compound, source, diffusion prefactor D0 [cm²/s]
"Zr (polycrystal, for Zr, 1218 to 1518 K)", lab-measured, 0.00068
InSb (for Cu), lab-measured, 3e-05
"Cu0.52Zn0.48 (β, disordered, chemical interdiffusion coefficient, for Zn, 753 to 983 K)", lab-measured, 0.0069
"SiC (P63mc, 6H, for Al, 1973 to 2273 K)", lab-measured, 1.8
"Th (polycrystal, β, for Fe, 1613 to 1898 K)", lab-measured, 0.004
"Cu (fcc, slight Arrhenius curvature, for Cu)", lab-measured, 0.62
"RbAl11O17 (β-alumina, M+ self-diffusion, ideal formula, actual has excess M+, for Rb, in the basal plane, 473 to 673 K)", lab-measured, 3.4e-05
NiO (for Ni), lab-measured, 0.00183
"Si (average value for dopant diffusion, for As)", lab-measured, 0.091
"InAs (for Zn, 873 to 1173 K)", lab-measured, 0.00311
"LiNaSO4 (bcc high-temperature, cation self-diffusion, Na and Li not separated, Na dominates scattering, for Na)", lab-measured, 0.0012
Co (for Co), lab-measured, 0.83